Reported measurements

When NH4PaF6 (orthorhombic) is measured, the unit cell is a = 5.84 Å, b = 11.9 Å, c = 8.03 Å.
When Ru2Ge3 (orthorhombic Ru2Ge3 type) is measured, the unit cell is c = 5.718 Å.
When NiMnSb (F-43m, C1_b) is measured, the unit cell is a = 5.922 Å.
When Rh3Pb2Se2 (hexagonal axes) is measured, the unit cell is a = 5.8 Å, c = 13.92 Å.
When BaZn(SeO3)2 (monoclinic) is measured, the unit cell is a = 5.537 Å, b = 16.429 Å, c = 7.168 Å.
When LiB3O5 is measured, the unit cell is a = 8.447 Å, b = 7.378 Å, c = 5.139 Å.
Researchers measured SmCrO3 (orthorhombic) and found that its unit cell is a = 5.372 Å, b = 5.502 Å, c = 7.656 Å.
Researchers measured (NH4)4Mn9B2(OH)2(HPO4)4(PO4)6 and found that its unit cell is a = 32.603 Å, b = 10.617 Å, c = 10.718 Å.
When Po (Pm-3m, simple cubic, 298 K) is measured, the unit cell is a = 3.347 Å.
When Te (A8) is measured, the unit cell is a = 4.467 Å, c = 5.915 Å.
When EuB2C2 (tetragonal) is measured, the unit cell is a = 3.77 Å, c = 4.03 Å.
When CoSb1.5Ge0.75Te0.75 (Im-3, polycrystal, skutterudite) is measured, the unit cell is a = 8.894 Å.